{"formula": "KAlSi3O8 (K-feldspar, isotropic average)", "source": "lab-measured", "longitudinal speed of sound [km/s]": 5.88}
{"formula": "La2CuO4 (ceramic, dense ceramic)", "source": "lab-measured", "longitudinal speed of sound [km/s]": 5.04}
{"formula": "Bi12SiO20 (I23, cubic, along [001])", "source": "lab-measured", "longitudinal speed of sound [km/s]": 3.7}
{"formula": "Sr(NO3)2 (along [110], 293 K)", "source": "lab-measured", "longitudinal speed of sound [km/s]": 4.05}
{"formula": "Mg1.8Fe0.2SiO4 (olivine, isotropic average, from elastic constants, 1500 K)", "source": "lab-measured", "longitudinal speed of sound [km/s]": 7.69}
{"formula": "Si (Fd-3m, diamond, along [110])", "source": "lab-measured", "longitudinal speed of sound [km/s]": 9.13}
{"formula": "Al2O3 (polycrystal, sintered, 298 K)", "source": "lab-measured", "longitudinal speed of sound [km/s]": 10.845}
{"formula": "Pb", "source": "lab-measured", "longitudinal speed of sound [km/s]": 2.3}
{"formula": "SrSO4 (celestite, isotropic polycrystalline average)", "source": "lab-measured", "longitudinal speed of sound [km/s]": 5.28}
{"formula": "Zn (hcp, along c)", "source": "lab-measured", "longitudinal speed of sound [km/s]": 2.98}
{"formula": "W (Im-3m, polycrystal, bcc, powder-sintered, density 18.780 g/cm3)", "source": "lab-measured", "longitudinal speed of sound [km/s]": 5.157}
{"formula": "ScAlO3 (polycrystal, bulk density 4.15 g/cm3)", "source": "lab-measured", "longitudinal speed of sound [km/s]": 9.25}
{"formula": "Al (polycrystal, commercial purity foil)", "source": "lab-measured", "longitudinal speed of sound [km/s]": 6.36}
{"formula": "RbCl (298 K)", "source": "lab-measured", "longitudinal speed of sound [km/s]": 3.07}
{"formula": "K0.5Rb0.5Cl (Fm-3m, rock salt, Hill average from single-crystal constants, 300 K)", "source": "lab-measured", "longitudinal speed of sound [km/s]": 3.393}
{"formula": "TlGaSe2 (layered, along c, 298 K)", "source": "lab-measured", "longitudinal speed of sound [km/s]": 2.63}
{"formula": "Pb5(SiO4)(VO4)2 (hexagonal, along c, 293 K)", "source": "lab-measured", "longitudinal speed of sound [km/s]": 3.62}
{"formula": "Ca10Mg2Al4Si9O34(OH)4 (idocrase)", "source": "lab-measured", "longitudinal speed of sound [km/s]": 7.11}
{"formula": "CdGeAs2", "source": "lab-measured", "longitudinal speed of sound [km/s]": 3.78}
{"formula": "C60 (fcc)", "source": "lab-measured", "longitudinal speed of sound [km/s]": 3.6}
{"formula": "Al2O3 (corundum, isotropic polycrystalline average)", "source": "lab-measured", "longitudinal speed of sound [km/s]": 10.84}
{"formula": "ZnSe", "source": "lab-measured", "longitudinal speed of sound [km/s]": 4.37}
{"formula": "Ag3AsS3 (R3c, proustite, along c)", "source": "lab-measured", "longitudinal speed of sound [km/s]": 2.55}
{"formula": "SiO2 (amorphous, fused silica)", "source": "lab-measured", "longitudinal speed of sound [km/s]": 5.97}